Measured properties

Q: What static permittivity has been measured for C (diamond)?
A: 5.9.